## Pb2Bi2S5 (cosalite)
Measured results
unit cell: b = 23.91 Å

## CaH2 (C29 type)
Measured results
unit cell: a = 5.95 Å, b = 6.85 Å, c = 3.61 Å

## FePS3 (FePS3 type)
Measured results
unit cell: a = 5.93 Å

## GaHo3S6 (orthorhombic)
Measured results
unit cell: a = 10.41 Å, b = 13.17 Å, c = 6.43 Å

## Li0.483Al0.517 (Fd-3m, B32 (NaTl type))
Measured results
unit cell: a = 6.36 Å

## K3YF6 (I4/mmm, tetragonal)
Measured results
unit cell: a = 6.2 Å, c = 9.1 Å

## RbSbBrF3 (triclinic)
Measured results
unit cell: a = 7.72 Å, b = 4.45 Å, c = 8.91 Å

## Ga2S3 (β)
Measured results
unit cell: a = 3.68 Å, c = 6.02 Å

## Bi4Rh (bcc)
Measured results
unit cell: a = 14.93 Å

## YFeO3 (GdFeO3 type)
Measured results
unit cell: a = 5.3 Å, b = 5.59 Å, c = 7.62 Å

## Sm (α, rhombohedral, hexagonal axes)
Measured results
unit cell: c = 26.25 Å

## K6Mo8O26F2(H2O)6 (triclinic cell)
Measured results
unit cell: a = 10.5 Å, b = 10.4 Å, c = 8 Å